Values from experiment

composition	unit cell (measured)
La6Cr21N23 (Fm-3m)	a = 12.98 Å
LaSrMnWO6 (ordered perovskite, pseudocubic cell)	a = 8.034 Å
Na0.875Fe0.875Si0.125O2 (powder, KGaO2 type)	a = 5.392 Å, b = 10.766 Å, c = 14.647 Å
GaN (F-43m, film, zincblende, strain-free)	a = 4.511 Å
Cu5.5Si1.5Fe4Sn12S32 (cubic)	a = 10.332 Å
Ba0.4Nd0.6CoO3 (powder, tetragonal, nominal oxygen content)	a = 7.768 Å, c = 7.53 Å
LiHS (P42/mmc)	a = 3.919 Å, c = 6.15 Å
NaPb3 (cubic)	a = 4.88 Å
Na3BP2O8 (monoclinic)	a = 12.567 Å, b = 10.29 Å, c = 10.21 Å
IrB0.9 (hexagonal)	a = 2.81 Å, c = 2.81 Å
Pu (δ' (tetragonal), 750 K)	a = 3.339 Å, c = 4.446 Å
SiO2 (P63/mmc, high-tridymite, natural material, 473 K)	a = 5.04 Å, c = 8.24 Å
Y2ReB6 (298 K)	a = 9.175 Å, b = 11.545 Å, c = 3.67 Å
TaS2 (trigonal, one-layer)	a = 3.346 Å, c = 5.86 Å
Li3ZrS3	b = 3.59 Å, c = 9.22 Å
CaMnSiO4 (olivine, Pbnm setting, 298 K)	a = 4.944 Å, b = 11.19 Å, c = 6.529 Å
Mo2C (hexagonal, L'3 type)	a = 3.003 Å, c = 4.729 Å
LaScO3 (film, orthorhombic, twinned epitaxial film on SrTiO3(100), a and b not resolved)	a = 5.84 Å, b = 5.84 Å
Sn (I41/amd, βSn, Sn phase in Ni-P-Sn sample annealed at 200 °C)	a = 5.832 Å
TmCl3(H2O)6 (298 K)	a = 9.55 Å, b = 6.45 Å, c = 7.82 Å
CuNd3SnSe7 (hexagonal)	a = 10.5 Å, c = 6.252 Å
Mn0.05V0.96O (Fm-3m, NaCl type, 22% anion-sublattice defects)	a = 4.08 Å
CuSbS2 (chalcostibite)	a = 6.021 Å, b = 3.799 Å, c = 14.509 Å
Cu2HgGeS4 (I-42m, stannite, 300 K)	a = 5.487 Å, c = 10.543 Å